Laboratory data

As measured, P (red (violet), relative to white phosphorus, 298 K) is found to have a formation enthalpy of -4.22 kcal/mol.
As measured, B2O3 (298 K) is found to have a formation enthalpy of -305.3 kcal/mol.
As measured, Ca10(OH)2(PO4)6 (hydroxyapatite) is found to have a formation enthalpy of -3211 kcal/mol.
AlI3 (298 K) was studied experimentally, and its formation enthalpy equals -72.8 kcal/mol.